Laboratory data

compound & method & breakdown field [MV/cm] \\
\hline
SiO2 (amorphous, film, 25 nm gate oxide grown on modern SIMOX) & experiment & 11.5 \\
SiC (F-43m, 3C, doping level 2.0e15 cm-3) & experiment & 0.8 \\
KI (along [100], 300 K) & experiment & 0.6 \\
BeO (P63mc, ceramic, wurtzite, 99.5% purity) & experiment & 0.14 \\